Experimental results

## BePd (Pm-3m, CsCl type, for Be-Pd)
Lab-measured results
bond length: 2.4 Å

## Na2B18Se16 (P-3, average, for B-B, 298 K)
Lab-measured results
bond length: 1.8 Å

## Zn(HSeO4)2 (mean, O is hydrogen-bond acceptor, for Se-O)
Lab-measured results
bond length: 1.6 Å

## BaS4(H2O) (S4 ion I, terminal bonds S(1)-S(2) and S(3)-S(4), for S-S)
Lab-measured results
bond length: 2 Å

## KTiNbO5 (mean of 8 K-O, for K-O)
Lab-measured results
bond length: 2.9 Å

## LiAlSi2O6 (α-spodumene, mean over octahedral Li-O distances, for Li-O)
Lab-measured results
bond length: 2.2 Å

## Mg (for Mg-Mg)
Lab-measured results
bond length: 3.2 Å

## Ce4As3 (I-43d, powder, anti-Th3P4 type, for Ce-As)
Lab-measured results
bond length: 3 Å

## CdF2 (fluorite, for Cd-F)
Lab-measured results
bond length: 2.3 Å

## Pd84Si16 (amorphous, mean pair distance in metallic glass, for Pd-Pd)
Lab-measured results
bond length: 2.8 Å

## MnF3 (middle pair in distorted octahedron, for Mn-F)
Lab-measured results
bond length: 1.9 Å

## Tl2(Ba0.8Sr0.2)2Ca2Cu3O9.75 (I4/mmm, powder, Cu2-O2 in-plane, Tl site about 10% deficient, for Cu-O)
Lab-measured results
bond length: 1.9 Å

## SiC (approximate, for Si-C)
Lab-measured results
bond length: 1.9 Å

## MnTiO3 (pyrophanite, shortest of several Mn-O distances, for Mn-O)
Lab-measured results
bond length: 2.1 Å

## MgO (for Mg-O)
Lab-measured results
bond length: 2.1 Å

## Al(OH)3 (gibbsite, mean over the six bonds of site Al2, for Al-O)
Lab-measured results
bond length: 1.9 Å

## KTlBr4(H2O)2 (for Tl-Br)
Lab-measured results
bond length: 2.6 Å

## Mg2SiO4 (Pnma, forsterite, Mg(1)-O(1) bond, for Mg-O, 1873 K)
Lab-measured results
bond length: 2.1 Å

## Y3Fe5O12 (Ia-3d, garnet, tetrahedral site, for Fe-O)
Lab-measured results
bond length: 1.9 Å

## PdSb2 (Pa-3, pyrite type, for Pd-Sb, 298 K)
Lab-measured results
bond length: 2.7 Å

## La0.8Ca0.2Cr0.78Co0.1Cu0.12O3 (La-O2 bond, for La-O)
Lab-measured results
bond length: 2.5 Å

## ZnF2(Pb5(CrO4)3SiO4)2 (P-1, hemihedrite, Pb(3)-F, for Pb-F)
Lab-measured results
bond length: 2.4 Å

## Co (α, fcc, phase stable above 400 C, for Co-Co)
Lab-measured results
bond length: 2.5 Å

## V2O5 (Pmmn, orthorhombic, ladder oxygen O_III, two equal bonds, for V-O)
Lab-measured results
bond length: 1.9 Å

## LaBaNiO4 (K2NiF4 type, average Ni-O distance in the octahedron, for Ni-O)
Lab-measured results
bond length: 2 Å

## KFeS2 (C2/c, longer of two distances, for Fe-S)
Lab-measured results
bond length: 2.2 Å

## FeSO4 (Cmcm, NiSO4 type, mean of six in MeO6 octahedron, for Fe-O)
Lab-measured results
bond length: 2.1 Å

## Se (P21/c, β-Se8 (monoclinic), average within ring, for Se-Se, 293 K)
Lab-measured results
bond length: 2.3 Å

## NaNO2 (Immm, I, for Na-N, 498 K)
Lab-measured results
bond length: 2.6 Å

## Bi0.75Sr0.25MnO3 (Imma, powder, perovskite, mean Mn-O2 bond, for Mn-O)
Lab-measured results
bond length: 2 Å

## GdB6 (Pm-3m, CaB6 type, between B6 octahedra, for B-B)
Lab-measured results
bond length: 1.7 Å

## AuBr3 (P21/c, monoclinic, shortest, to terminal Br, for Au-Br)
Lab-measured results
bond length: 2.4 Å